[experimental] Pb5Sb4S11 (at 579 nm, boulangerite, along c): reflectance = 36.5 %
[experimental] InSb (at 826.6 nm): reflectance = 40.6 %
[experimental] V2TiO5 (at 650 nm, berdesinskiite, lower value of bireflectance pair): reflectance = 20.6 %
[experimental] PtCu (at 589 nm, rhombohedral mineral, R2 of anisotropic section): reflectance = 63.8 %
[experimental] InP (F-43m, at 413.3 nm, zincblende, calculated from measured n and k): reflectance = 42.7 %
[experimental] Pt (at 800 nm): reflectance = 70 %
[experimental] IrAs2 (P21/c, at 470 nm, iridarsenite, R2, natural grain with minor Ru): reflectance = 46.9 %
[experimental] TiO2 (P42/mnm, at 650 nm, rutile): reflectance = 19.4 %
[experimental] Be (at 652.5 nm, 298 K): reflectance = 54 %
[experimental] Ge (at 500 nm, 298 K): reflectance = 49 %
[experimental] Rh (film, at 220 nm): reflectance = 57.8 %
[experimental] Pt (film, at 5000 nm): reflectance = 94.9 %
[experimental] Al (film, at 10000 nm, normal incidence, mirror coating): reflectance = 98.7 %
[experimental] V2TiO5 (at 470 nm, berdesinskiite, higher value of bireflectance pair): reflectance = 18.7 %
[experimental] SbAs (R-3m, at 400 nm, stibarsen, R1 of bireflectance pair, polished section): reflectance = 64.8 %
[experimental] FeS2 (marcasite, white light (3050 K source), relative to pyrite 54.5%, mean over orientations, 298 K): reflectance = 52.2 %
[experimental] ZnCr2O4 (Fd-3m, at 546 nm, zincochromite, spinel): reflectance = 11.8 %
[experimental] Pt (at 650 nm, electrolytic, polished): reflectance = 66.5 %
[experimental] Ni (at 9000 nm): reflectance = 95.6 %
[experimental] Al (film, at 400 nm, evaporated on glass, 293 K): reflectance = 93 %
[experimental] Pd (polycrystal, at 200 nm, fcc, polished, approximate, read from a curve): reflectance = 30 %
[experimental] Al (at 281.8 nm): reflectance = 92.49 %
[experimental] Ni3S4 (at 546 nm, polydymite): reflectance = 46 %
[experimental] Au (film, at 600 nm): reflectance = 93.1 %